Experimental results

PbNb0.5Fe0.5O3 (ceramic, rhombohedral perovskite, X-ray density, 298 K) by measurement -> density 8.47 g/cm³
Nb (Im-3m, bcc, 298 K) by measurement -> density 8.55 g/cm³